Laboratory data

compound	unit cell (lab-measured)
Tl2Mo7O22	a = 20.512 Å, b = 5.526 Å, c = 19.46 Å
Ca2SiS4 (orthorhombic)	a = 13.49 Å